Measured properties

## Na2GeSe3 (monoclinic, second modification, directly measured)
Experimental results
density: 3.8 g/cm³